RhZr₂
Forbidden gap: 0 eV

Rh₂Ga₉
Forbidden gap: 0 eV